[experimental] C (Fd-3m, film, diamond, homoepitaxial, B-doped at 1e16 cm-3): hole mobility = 1000 cm²/(V s)
[experimental] Cu2CdSnS4 (film, p-type, annealed in N2, S- and Sn-deficient, Hall): hole mobility = 1.2 cm²/(V s)
[experimental] GaAs0.3Sb0.7 (film, 3.4e+16 carriers per cm³, vapour-grown epitaxial single crystal, 300 K): hole mobility = 251 cm²/(V s)
[experimental] Cu2O (film, 3e+15 carriers per cm³, as-grown sputtered film on quartz, 70 nm grains, Hall, 298 K): hole mobility = 10 cm²/(V s)